Y (hexagonal) | experimental | shear modulus 25.6 GPa
Co2SiO4 (Pnma, olivine, Hill average of single-crystal constants, 298 K) | experimental | shear modulus 62 GPa
Ag (minimum over directions, along [111]) | experimental | shear modulus 19.32 GPa
Cu (Fm-3m, fcc) | experimental | shear modulus 50 GPa
Pb (polycrystal) | experimental | shear modulus 4.9 GPa
PbTe (polycrystal, cubic, isotropic average from single-crystal data, 293 K) | experimental | shear modulus 22 GPa
AlAs (single-crystal shear modulus equal to (C11-C12)/2, not polycrystal average, 300 K) | experimental | shear modulus 31.1 GPa
U | experimental | shear modulus 73.5 GPa